| formula | reflectance [%], lab-measured |
|---|---|
| NH4Cl (at 52000 nm, solid, residual-ray band) | 79.5 |